## Ba0.67Sr0.33Nb2O6 (along c, 298 K)
Experimental results
static permittivity: 530